Reported measurements

- Ba2NaNb5O15: elastic constant C13 (measured) 50 GPa
- Mg (P63/mmc, hcp, 300 K): elastic constant C13 (measured) 21 GPa
- ZnS (P63mc, wurtzite): elastic constant C13 (measured) 47 GPa
- Sn (white tin, 288 K): elastic constant C13 (measured) 44 GPa
- Sn (I41/amd, β-Sn (white), 300 K): elastic constant C13 (measured) 36 GPa
- Lu (P63/mmc, hcp, 77.2 K): elastic constant C13 (measured) 28 GPa
- BaTiO3 (tetragonal, 296 K): elastic constant C13 (measured) 111 GPa
- Ti (hcp): elastic constant C13 (measured) 69 GPa
- AgGaS2: elastic constant C13 (measured) 59 GPa
- Cr2O3 (R-3c, 298 K): elastic constant C13 (measured) 175 GPa
- Ti: elastic constant C13 (measured) 69 GPa
- B5.6C (298 K): elastic constant C13 (measured) 64 GPa
- RbH2PO4 (I-42d, tetragonal, 293 K): elastic constant C13 (measured) 15 GPa
- In (bct, 77 K): elastic constant C13 (measured) 45 GPa
- HgIn2Te4 (I-42m, defect stannite, 77 K or room temperature): elastic constant C13 (measured) 22 GPa
- Ni2SiO4 (olivine, 298 K): elastic constant C13 (measured) 110 GPa